Values from experiment

compound	formation enthalpy (lab-measured) [kJ/mol]
Mg3Pr	-47
TlI (298 K)	-124
CoI2 (298 K)	-88
FeCl2(NH3) (298 K)	-480
TiAs	-150
Ni(OH)2	-530
OsCl4 (P4332, cubic, 298 K)	-255
ZrF4	-1910